[experimental] Y2Fe14B (4f site, for Y, 4.2 K): hyperfine field = 177.4 kOe
[experimental] Pr2Fe17N2.6 (18f site average, for Fe, 85 K): hyperfine field = 318 kOe
[experimental] Ni (dilute implanted F impurity, low-field site, ~30% of atoms, for F): hyperfine field = 17.8 kOe
[experimental] Fe78Si10B12 (amorphous, average of distribution, annealed at 385 C, for Fe, 298 K): hyperfine field = 255.5 kOe
[experimental] Fe1.2Co0.8B (for Fe, 300 K): hyperfine field = 232 kOe
[experimental] KFe4(OH)4(AsO4)3(H2O)8 (pharmacosiderite, Fe3+ site, for Fe, 1.5 K): hyperfine field = 430 kOe
[experimental] CaFe4O7 (polycrystal, for Fe, 77 K): hyperfine field = 480 kOe
[experimental] MnTiO3 (I, dilute Fe probe, for Fe, 4.2 K): hyperfine field = 34 kOe
[experimental] Y3Fe5O12 (amorphous, mean over distribution of Fe3+ sites, for Fe, 4.2 K): hyperfine field = 450.4 kOe
[experimental] Fe2O3 (powder, hematite, natural, in sedimentary rock, possibly Al/Ti substituted, for Fe, 78 K): hyperfine field = 527 kOe
[experimental] CuFeS2 (chalcopyrite, for Fe): hyperfine field = 365 kOe
[experimental] K3Fe(CN)6 (for Fe, 0.025 to 0.04 K): hyperfine field = 193 kOe
[experimental] GeFe2O4 (normal spinel, Fe2+ on octahedral B site, extrapolated to 0 K, for Fe, 0 K): hyperfine field = 163 kOe
[experimental] Fe0.918C0.082 (martensite, Fe with second-neighbour C, virgin martensite, for Fe, 80 K): hyperfine field = 334 kOe
[experimental] Fe2O3 (film, hematite, thin surface layer on bulk magnetite, for Fe): hyperfine field = 513 kOe
[experimental] Fe0.918C0.082 (martensite, Fe with first-neighbour C, virgin martensite, for Fe, 80 K): hyperfine field = 280 kOe
[experimental] Fe3C (cementite, for Fe): hyperfine field = 210 kOe
[experimental] Fe77Pd3B20 (amorphous, most probable field, low temperature (80 K or below), for Fe): hyperfine field = 285 kOe
[experimental] Fe2F5(H2O)2 (Fe3+ site, for Fe, 4.2 K): hyperfine field = 532 kOe
[experimental] ZnFeF5(H2O)2 (Fe3+ site, for Fe, 1.5 K): hyperfine field = 463 kOe
[experimental] Eu (for Eu, 4.2 K): hyperfine field = 264 kOe
[experimental] Co (hcp, for Co, 0 K): hyperfine field = 226 kOe
[experimental] Fe75P15C10 (amorphous, average over field distribution, for Fe, 300 K): hyperfine field = 232 kOe
[experimental] Mn1.8Fe0.2Sb (for Fe, 300 K): hyperfine field = 56.3 kOe
[experimental] Y2Fe17 (P63/mmc, Th2Ni17 type, 9d-equivalent site, for Fe, 85 K): hyperfine field = 326 kOe
[experimental] Fe4N (face-centre Fe_B site, first of two subsites, for Fe, 298 K): hyperfine field = 215.5 kOe
[experimental] PtMnSb (for Sb, 77 K): hyperfine field = 225 kOe
[experimental] NaFeF4 (for Fe, 4.2 K): hyperfine field = 562.3 kOe
[experimental] Fe7C3 (film, site 2 of 3, for Fe, 298 K): hyperfine field = 184 kOe
[experimental] V2O3.06 (polycrystal, 57Fe-doped sample, for Fe, 4.2 K): hyperfine field = 263 kOe
[experimental] Fe (α, particles of 35 nm or larger in reduced clay catalyst, for Fe, 298 K): hyperfine field = 331 kOe